composition	saturation moment per atom (experimental) [μB]
Co0.8Zn0.2Fe2O4 (Fd-3m, spinel, 0 K)	0.696
Dy3Fe27.4Cr1.6 (C2/m, powder, 298 K)	0.822